Measurements on (NH4)2IrCl6 (193Ir 73 keV line, against 193Os/Os source, for Ir, 4.2 K) yield an isomer shift of -1.45 mm/s.
By experiment, one obtains for FeZrO(SO4)2(H2O)8 (relative to Fe metal, for Fe, 300 K) an isomer shift of 1.21 mm/s.
Measurements on SrFeO3 (perovskite, relative to Fe foil, high-spin Fe4+, for Fe, 300 K) yield an isomer shift of 0.05 mm/s.
Measurements on Rh (dilute 57Fe impurity in host metal, relative to metallic iron, for Fe, 298 K) yield an isomer shift of 0.103 mm/s.
By experiment, one obtains for Fe2O3 (R-3c, hematite, relative to α-Fe, natural sample, for Fe, 110 K) an isomer shift of 0.48 mm/s.
Measurements on Ru(NH3)6Cl2 (relative to Ru metal at 4.2 K, for Ru, 4.2 K) yield an isomer shift of -0.82 mm/s.
By experiment, one obtains for SnH4 (relative to SnO2, for Sn) an isomer shift of 1.27 mm/s.
By experiment, one obtains for YbCr4Al8 (against TmAl2, 170Yb, for Yb, 4.1 K) an isomer shift of -0.2 mm/s.